{"formula": "Fe (γ fcc, 1189 K)", "source": "experimental", "density [g/cm³]": 7.646}
{"formula": "Ti2PbC (211 MAX phase, theoretical density from lattice parameters)", "source": "experimental", "density [g/cm³]": 8.55}
{"formula": "Se (γ, hexagonal (A8))", "source": "experimental", "density [g/cm³]": 4.845}
{"formula": "BaB2O4 (β)", "source": "experimental", "density [g/cm³]": 3.84}